Q: What longitudinal speed of sound has been measured for TlBr (Pm-3m, CsCl type, Hill average of single-crystal constants, 300 K)?
A: 2.139 km/s.